- TbCu3Fe4O12 (Im-3, A-site-ordered quadruple perovskite): magnetic order (measured) antiferromagnetic
- ErMn4Al8: magnetic order (measured) antiferromagnetic
- NaFeAs: magnetic order (measured) antiferromagnetic
- Fe2Hf (Laves phase): magnetic order (measured) ferromagnetic
- NH4MnF3 (canted): magnetic order (measured) antiferromagnetic
- CaFeO3 (helical spin structure): magnetic order (measured) antiferromagnetic
- FeCl2 (bulk, antiferromagnetic coupling between layers): magnetic order (measured) antiferromagnetic
- Li0.6Cr0.6Ni0.8O2 (R-3m, polycrystal, α-NaFeO2 type): magnetic order (measured) antiferromagnetic
- ErY2Co11B4 (below 20 T, metamagnetic, 4.2 K): magnetic order (measured) ferrimagnetic
- CrN (fourth type fcc order, alternating ferromagnetic [110] planes): magnetic order (measured) antiferromagnetic
- EuFe2(As0.7P0.3)2 (Eu sublattice, coexisting with superconductivity): magnetic order (measured) ferromagnetic
- NaNiF3 (orthorhombic perovskite): magnetic order (measured) antiferromagnetic
- FeV2O4 (spinel, canted spins in low-temperature tetragonal phase): magnetic order (measured) ferrimagnetic
- HoPO4 (I41/amd, zircon): magnetic order (measured) antiferromagnetic
- MnAu2 (spiral, metamagnetic): magnetic order (measured) antiferromagnetic
- EuHfO3 (Pnma, perovskite): magnetic order (measured) antiferromagnetic
- Fe7S8: magnetic order (measured) ferrimagnetic
- Eu0.995La0.005B6: magnetic order (measured) ferromagnetic
- La0.85Na0.15MnO3 (polycrystal, rhombohedral): magnetic order (measured) ferromagnetic
- Pr0.7Ca0.3MnO3 (charge-ordered, zero field): magnetic order (measured) antiferromagnetic
- Yb3Pd4: magnetic order (measured) antiferromagnetic
- Ce3Pd20Si6 (zero-field ground state, below a quadrupole-ordered phase): magnetic order (measured) antiferromagnetic
- UMn2Ge2: magnetic order (measured) ferromagnetic
- RuSr2GdCu2O8 (Ru spins in Ru-O planes): magnetic order (measured) antiferromagnetic